Hf (initial density of shock samples) | measured | density 13.16 g/cm³
Mg2MnO2(BO3) (Pbam, fredrikssonite, measured specific gravity, natural mineral) | measured | density 3.84 g/cm³
Rb2ZnSn2S6 (monoclinic, calculated from X-ray cell) | measured | density 3.569 g/cm³
Pu2O3 (hexagonal, theoretical density) | measured | density 11.2 g/cm³
CrP (theoretical density) | measured | density 5.49 g/cm³
Ho(IO3)3 (calculated X-ray density) | measured | density 5.92 g/cm³
AgI (P63mc, iodargyrite, zincite type, 298 K) | measured | density 5.683 g/cm³
Ag8SiSe6 (theoretical density from lattice parameters) | measured | density 7.06 g/cm³